## ZnFe4(SO4)6(OH)2(H2O)18 (zincocopiapite)
Measured results
unit cell: a = 7.35 Å, b = 18.16 Å, c = 7.28 Å

## FeTa2O6 (P42/mnm, tetragonal, FeTa2O6 type)
Measured results
unit cell: a = 4.72 Å, c = 9.2 Å

## Sm3Zn22 (I41/amd, powder, Ce3Zn22 type)
Measured results
unit cell: a = 8.856 Å, c = 21.175 Å

## Ag2HgI4 (F-43m, α, 339 K)
Measured results
unit cell: a = 6.35 Å

## Na4Cd2Si3O10
Measured results
unit cell: a = 10 Å, b = 5.83 Å, c = 16.8 Å

## Cs3Tl2Cl9 (K7_2 type)
Measured results
unit cell: a = 12.84 Å, c = 18.32 Å

## NdFe4P12 (Im-3, filled skutterudite)
Measured results
unit cell: a = 7.808 Å

## NaAlSi3O8 (high albite)
Measured results
unit cell: c = 7.108 Å

## LaOCl (powder, 301 K)
Measured results
unit cell: a = 4.121 Å, c = 6.88 Å

## Ca9.75Y0.5(PO4)7 (powder, whitlockite type, 298 K)
Measured results
unit cell: a = 10.43 Å, c = 37.386 Å

## HfRhSb (F-43m, MgAgAs type)
Measured results
unit cell: a = 6.236 Å

## Ti0.069Co0.931 (αCo (fcc))
Measured results
unit cell: a = 3.573 Å

## I2 (A14)
Measured results
unit cell: a = 7.25 Å, b = 9.772 Å, c = 4.774 Å

## CrSb2 (loellingite)
Measured results
unit cell: b = 6.873 Å

## Ca3Al2(SiO4)3 (Ia-3d, garnet)
Measured results
unit cell: a = 11.84 Å

## SmF3 (P63/mmc, LaF3 type (tysonite))
Measured results
unit cell: a = 4.016 Å, c = 7.12 Å